Experimental results

formula, source, Curie-Weiss temperature [K]
"VF2 (P42/mnm, tetragonal)", measured, -80
NpPd2Sn, measured, -80